compound	Vickers hardness (experimental) [kgf/mm²]
Pt0.697Ir0.303 (annealed, composition converted from wt%, 273.15 K)	280